Laboratory data

C60 (fullerite, average) by measurement -> volume thermal expansion coefficient 61 10⁻⁶/K
ZnAl2O4 (Fd-3m, gahnite, zero-pressure intercept of linear fit to high-pressure data; thermocouple may under-read sample temperature) by measurement -> volume thermal expansion coefficient 31 10⁻⁶/K
Nb2O5 (H, 273 to 1273 K) by measurement -> volume thermal expansion coefficient 8.8015 10⁻⁶/K
Ga (195 to 291 K) by measurement -> volume thermal expansion coefficient 53 10⁻⁶/K
Sm0.9Ca0.1Ba2Cu3O6.8 (powder, 93 to 173 K) by measurement -> volume thermal expansion coefficient 23 10⁻⁶/K
Au by measurement -> volume thermal expansion coefficient 42 10⁻⁶/K
S (native, 323.5 to 351 K) by measurement -> volume thermal expansion coefficient 259 10⁻⁶/K
KBr (89 to 194 K) by measurement -> volume thermal expansion coefficient 101 10⁻⁶/K
ZrW2O8 (P212121, orthorhombic, approximate, below 150 K) by measurement -> volume thermal expansion coefficient -5 10⁻⁶/K
NaCl (Fm-3m, NaCl structure) by measurement -> volume thermal expansion coefficient 116.9 10⁻⁶/K
Cu (1200 K) by measurement -> volume thermal expansion coefficient 69.7 10⁻⁶/K
Na by measurement -> volume thermal expansion coefficient 187 10⁻⁶/K
Cu (fcc) by measurement -> volume thermal expansion coefficient 49.2 10⁻⁶/K
Ce (γ, 297 K) by measurement -> volume thermal expansion coefficient 18.9 10⁻⁶/K
SrZrO3 (perovskite, 1123 to 1443 K) by measurement -> volume thermal expansion coefficient 37.5 10⁻⁶/K
CsBr (Pm-3m, CsCl structure, 300 K) by measurement -> volume thermal expansion coefficient 138.06 10⁻⁶/K